Band gap
- Cu2Ga4Te7: 1.04 eV
- Al0.8Ga0.2Sb: 1.49 eV